Reported measurements

Measurements on Ce0.9Fe3CoSb12 (skutterudite, p-type, 700 K) yield a thermal conductivity of 2.5 W/(m K).
By experiment, one obtains for Ag (99.9% pure, 223 K) a thermal conductivity of 419 W/(m K).
Measurements on Mg1.8Fe0.2SiO4 (olivine, lattice (phonon) part, 1073 K) yield a thermal conductivity of 2.69 W/(m K).
Measurements on CaO (373 K) yield a thermal conductivity of 15.48 W/(m K).
Measurements on Re (673 K) yield a thermal conductivity of 44.16 W/(m K).
Measurements on Te (approximate value, 298 K) yield a thermal conductivity of 2 W/(m K).
Measurements on Al2O3 (ceramic, 99.5% purity, 293 K) yield a thermal conductivity of 32 W/(m K).
By experiment, one obtains for Al (approximate, building-grade material) a thermal conductivity of 200 W/(m K).
By experiment, one obtains for Zn4Sb3 (β, approximate value, 298 K) a thermal conductivity of 1 W/(m K).
By experiment, one obtains for Cr (699 K) a thermal conductivity of 76 W/(m K).
Measurements on Na (electronic part, phonon-limited, high-temperature value above Debye temperature) yield a thermal conductivity of 135 W/(m K).
By experiment, one obtains for LaF3 (P-3c1, hexagonal, along a) a thermal conductivity of 5.1 W/(m K).
Measurements on Pd (273 K) yield a thermal conductivity of 75.6 W/(m K).
By experiment, one obtains for Nb (298 K) a thermal conductivity of 53.68 W/(m K).
Measurements on Pt (room temperature or 0-100 C mean) yield a thermal conductivity of 69.5 W/(m K).
Measurements on Pt (298 K) yield a thermal conductivity of 72.6 W/(m K).
Measurements on Sn (500 K) yield a thermal conductivity of 60 W/(m K).
Measurements on Al (300 K) yield a thermal conductivity of 230 W/(m K).
By experiment, one obtains for BN (ceramic, hot-pressed, parallel to pressing direction, 1273 K) a thermal conductivity of 12.1 W/(m K).
By experiment, one obtains for ThO2 (773 K) a thermal conductivity of 5 W/(m K).
Measurements on Fe (273 to 373 K) yield a thermal conductivity of 75.4 W/(m K).
Measurements on Cd (100 K) yield a thermal conductivity of 103 W/(m K).
Measurements on ReSi2 (298 K) yield a thermal conductivity of 18.8 W/(m K).
Measurements on BeO (ceramic, α, ~99% pure, 1073 K) yield a thermal conductivity of 29 W/(m K).
Measurements on V (bcc, 298 K) yield a thermal conductivity of 31.4 W/(m K).
Measurements on Ni (473 K) yield a thermal conductivity of 73.27 W/(m K).
Measurements on NiTi (parent (austenite) phase, 293 K) yield a thermal conductivity of 18 W/(m K).
Measurements on (SnS)1.2(Cu0.02Ti0.98S2)2 (lattice part, in the basal plane, 720 K) yield a thermal conductivity of 0.6 W/(m K).
Measurements on Ag (commercially pure, 99.90 wt% min) yield a thermal conductivity of 419 W/(m K).
Measurements on PbSe (6.4e+17 carriers per cm³, n-type, Cu doped, 300 K) yield a thermal conductivity of 1.8 W/(m K).
Measurements on Cu (773 K) yield a thermal conductivity of 380 W/(m K).
By experiment, one obtains for U (1000 K) a thermal conductivity of 44 W/(m K).